Reported measurements

Al2O3 (R-3c, sapphire, at 10 GHz) | measured | static permittivity 10.65
InP (at 1 MHz, 298 K) | measured | static permittivity 12.1
BaO (at 600 MHz, listed for 248 and 333 K) | measured | static permittivity 34
(NH4)2Mg2(SO4)3 (polycrystal, langbeinite structure, 298 K) | measured | static permittivity 4.8
Mg2SiO4 (forsterite, at 1 MHz, along b, 293 K) | measured | static permittivity 7.71
GdFeO3 (orthoferrite, at 305 GHz, along c, 300 K) | measured | static permittivity 24.7
BaTiO3 (tetragonal 4mm, constant stress (unclamped), along a) | measured | static permittivity 4300
Pb(Zr0.8Ti0.2)O3 (film, single-layer film, approximate) | measured | static permittivity 98
ZnGeP2 (neither constant stress nor constant strain, along c) | measured | static permittivity 12
Pb0.85Sr0.15ZrO3 (ceramic, orthorhombic perovskite, approximate value) | measured | static permittivity 81
Li2MgTiO4 (ceramic, rock salt structure, at about 9.86 GHz, sintered at 1360 C) | measured | static permittivity 17.25
C (Fd-3m, diamond, natural, at 0-3 kHz, 300 K) | measured | static permittivity 5.58
Dy(Mg0.5Ti0.5)O3 (ceramic, at microwave frequency) | measured | static permittivity 23
BeO (ceramic, nominally 99.5% pure, at 1 kHz, 298 K) | measured | static permittivity 6.7
S (along a) | measured | static permittivity 3.6
CaLi0.175Nb0.525Ti0.3O3 (ceramic, at microwave frequency) | measured | static permittivity 44
Mg4Nb2O9 (ceramic, ordered corundum-type, at microwave frequencies) | measured | static permittivity 12.9
ZnTe (at 10 kHz, 298 K) | measured | static permittivity 10.1
RbH2AsO4 (tetragonal, point group -42m, unclamped, in the basal plane) | measured | static permittivity 41
Ba0.24Sr0.76TiO3 (film, 100 nm sputtered film on PtSi, 293 K) | measured | static permittivity 320
Ba0.917Ca0.083TiO3 (ceramic, poled, clamped; 95 wt% BaTiO3, 5 wt% CaTiO3, along c, 298 K) | measured | static permittivity 910
LaBO3 (ceramic, at microwave frequency) | measured | static permittivity 12.5
Al2O3 (ceramic, at 1 MHz, 99.8% Al2O3, 4% closed porosity, 673 K) | measured | static permittivity 10.95
Si (high resistivity, microwave) | measured | static permittivity 12
Al2O3 (alumina) | measured | static permittivity 10
BaZn0.25Ti0.25Nb0.5O3 (ceramic, at 6.1 GHz) | measured | static permittivity 54.8
PbCl2 (at 0.5-3 MHz, 293 K) | measured | static permittivity 33.5
TiO2 (P42/mnm, rutile, at 400 MHz, in the basal plane) | measured | static permittivity 89
Bi12(B0.5P0.5)O20 (ceramic, microwave frequency) | measured | static permittivity 37.4
SiO2 (quartz, X-cut, approximate, along a, 298 K) | measured | static permittivity 4.5
Ba4Nd8.867Bi0.467Ti18O54 (ceramic, at microwave frequencies) | measured | static permittivity 82.3
CaAl2Si2O8 (anorthite) | measured | static permittivity 6.2